Experiment gives As2S3 (amorphous, at 4000 nm, type B glass) a refractive index of 2.39.
Experiments find that Mg(UO2)2(PO4)2(H2O)10 (P21/c, at 589 nm, saleeite, middle principal value) has a refractive index of 1.57.
Experiments find that Se (at 3390 nm, trigonal, along c, 296 K) has a refractive index of 3.46.
Experiment gives BaF2 (infrared window material) a refractive index of 1.5.
Experiments find that As2O3 (cubic (octahedral), red light) has a refractive index of 1.748.
Experiment gives CaAl2Si2O8 (at 589 nm, anorthite, natural crystal, 97.6 mol% anorthite, least principal value) a refractive index of 1.576.
Experiments find that Na2HPO4(H2O)7 (at 589 nm, monoclinic, greatest principal value) has a refractive index of 1.4525.
Experiments find that BiI3 (along c) has a refractive index of 2.26.
Experiments find that GaAs (F-43m, at 2000 nm, zincblende, 300 K) has a refractive index of 3.317.
Experiments find that NH4ClO4 (Pnma, at 589 nm, greatest principal value, 293 K) has a refractive index of 1.4881.
Experiments find that Cu (Fm-3m, at 589 nm, ccp) has a refractive index of 0.641.
Experiments find that ZrSiO4 (I41/amd, zircon, mean over polarisations) has a refractive index of 1.95.